La0.84Sr0.16MnO3 (perovskite) | lab-measured | magnetic order ferromagnetic
Mn3CuN | lab-measured | magnetic order ferromagnetic
NiFeF5(H2O)2 (inverse weberite, frustrated, noncollinear) | lab-measured | magnetic order ferrimagnetic
CaCrO3 (perovskite) | lab-measured | magnetic order antiferromagnetic
EuS0.9948Br0.0052 (Fm-3m, rock-salt) | lab-measured | magnetic order ferromagnetic
CoF2 (tetragonal, collinear) | lab-measured | magnetic order antiferromagnetic
CrI3 (bulk, out-of-plane easy axis) | lab-measured | magnetic order ferromagnetic
BiMnO3 (C2, polycrystal, monoclinic distorted perovskite, 20 K) | lab-measured | magnetic order ferromagnetic
UAs (4 K) | lab-measured | magnetic order antiferromagnetic
Y3Fe5O12 (Ia-3d, film, garnet, single-crystalline film) | lab-measured | magnetic order ferrimagnetic
FeMnO3 | lab-measured | magnetic order ferrimagnetic
BiFeO3 (long-period modulated) | lab-measured | magnetic order antiferromagnetic